Laboratory data

composition	unit cell (experimental)
Sm6WO12 (cubic)	a = 10.8 Å
TmFe4B (P6/mmm, CeCo4B type, 298 K)	c = 6.977 Å
Pb0.99Ca0.006Nb1.98Ti0.01O5.986 (ceramic, orthorhombic tungsten bronze, doped with 0.1 wt% CeO2)	a = 17.387 Å, b = 18.111 Å, c = 3.87 Å
Pr2PbS4 (cubic)	a = 8.675 Å
Mg2NiH4 (Fm-3m, cubic antifluorite type, high-temperature form, above 250 C)	a = 6.508 Å
Fe17Y2C (R-3m, powder, 300 K)	a = 8.593 Å, c = 12.462 Å
Ni3P (I-4, powder, Ni3P type, 298 K)	c = 4.387 Å
NiP2 (NiP2 type, monoclinic)	c = 6.073 Å
Pb10(GeO4)4(CrO4)2 (P63/m, apatite)	a = 10.105 Å, c = 7.428 Å
Ca4Al6Si6O24CO3 (meionite, tetragonal)	a = 12.174 Å
PrPO4 (monazite)	a = 6.75 Å, b = 6.98 Å, c = 6.43 Å
Co2N (orthorhombic, Co2N type)	a = 2.848 Å, b = 4.636 Å, c = 4.339 Å
Hg5In2Te8 (B3 with superlattice, 298 K)	a = 6.328 Å
MgMnO3 (trigonal)	a = 4.945 Å, c = 13.73 Å
Se (P3121, trigonal (metallic form))	a = 4.354 Å, c = 4.95 Å
Fe2O3 (maghemite, tetragonal)	a = 8.338 Å, c = 25.014 Å
SiB6	a = 14.397 Å, b = 18.318 Å, c = 9.911 Å
BaZrO3 (perovskite, cubic perovskite cell)	a = 4.19 Å
Mg7Fe4O13(H2O)10 (muskoxite, pseudo-hexagonal cell)	a = 3.07 Å, c = 4.6 Å
CuCr1.2S4Ti0.8 (Fd-3m, spinel)	a = 9.918 Å
Fe3(AsO4)2(H2O)8 (symplesite (triclinic))	a = 7.86 Å, b = 9.35 Å, c = 4.75 Å
Rb3PdF5 (P4/mbm, Rb3PdF5 type)	a = 7.467 Å, c = 6.497 Å
Pb3(SeO3)Cl4(H2O) (orlandiite, triclinic)	b = 8.43 Å
Zr (Im-3m, β (bcc), high-temperature phase, above 863 C)	a = 3.609 Å